Experimental results

In the laboratory, Ta (at T about half the Debye temperature, calorimetric) shows a Debye temperature of 230 K.
In the laboratory, KBr (from room-temperature elastic constants, elastic, 298 K) shows a Debye temperature of 179 K.